Measured properties

Ar (Fm-3m, fcc, extrapolated to 0 K and zero pressure, 0 K) by measurement -> cohesive energy 0.08 eV per atom
Bi (rhombohedral) by measurement -> cohesive energy 2.18 eV per atom
W by measurement -> cohesive energy 8.68 eV per atom
TiS2 by measurement -> cohesive energy 4.94 eV per atom
Na (heat of sublimation at 0 K, 0 K) by measurement -> cohesive energy 1.1535 eV per atom
N (solid, atomization enthalpy at 0 K, 0 K) by measurement -> cohesive energy 4.91 eV per atom
Cd (latent heat of sublimation, 573 K) by measurement -> cohesive energy 1.2 eV per atom
GaI3 by measurement -> cohesive energy 2.15 eV per atom
Co (heat of sublimation at 298 K, 298 K) by measurement -> cohesive energy 4.43 eV per atom
Re (0 K) by measurement -> cohesive energy 8.1 eV per atom
Ca (sublimation energy) by measurement -> cohesive energy 1.8473 eV per atom
MoBr4 by measurement -> cohesive energy 2.94 eV per atom